Measured properties

Cu3SbS4 (I-42m, at 580 nm, famatinite, R2, polished section) was studied experimentally, and its reflectance equals 26 %.
Pt (at 546 nm) was studied experimentally, and its reflectance equals 70 %.